W (atomization enthalpy at 298 K, 298 K) | measured | cohesive energy 203.1 kcal/mol